Experimental results

S (S11 (cycloundecasulphur), 163 K) | experimental | unit cell a = 14.933 Å, b = 8.321 Å, c = 18.086 Å
SiC (21R (ccchcch stacking), hexagonal axes) | experimental | unit cell a = 3.073 Å, c = 52.78 Å
KMg3AlSi3O10F2 (fluorophlogopite, 298 K) | experimental | unit cell a = 5.307 Å, b = 9.195 Å, c = 10.134 Å
Sm (rhombohedral, 298 K) | experimental | unit cell a = 3.629 Å, c = 26.207 Å
RbSc(SO4)2 (P321, hexagonal) | experimental | unit cell c = 8.289 Å
LaBa0.5Sr0.5Co2O5 (P4/mmm, powder, A-site ordered double perovskite, tetragonal, oxygen content 5+delta, 298 K) | experimental | unit cell a = 3.903 Å, c = 7.676 Å
EuCl2 (PbCl2 type) | experimental | unit cell a = 8.965 Å, b = 7.538 Å, c = 4.511 Å
Sm2F(AuF4)5 (P41212) | experimental | unit cell a = 8.217 Å, c = 25.716 Å
Li2PtF6 (Na2SnF6 type) | experimental | unit cell a = 10.23 Å, b = 4.68 Å, c = 4.65 Å
CuPbAsS3 (seligmannite, cell in Pnmm setting) | experimental | unit cell a = 8.11 Å, b = 8.74 Å, c = 7.63 Å
Pd0.913Ti0.087 (Fm-3m, fcc) | experimental | unit cell a = 3.886 Å
NaCN (rock-salt type (radical centres), phase stable above 15 C) | experimental | unit cell a = 5.9 Å
Yb2O3 (B-type) | experimental | unit cell a = 13.73 Å, b = 3.425 Å, c = 8.452 Å
CuMn2O4 (spinel) | experimental | unit cell a = 8.28 Å
CuGaSiSe4 (tetragonal, halved c-axis cell) | experimental | unit cell c = 5.38 Å
Ag3SbS3 (R3c, pyrargyrite) | experimental | unit cell a = 11.02 Å, c = 8.73 Å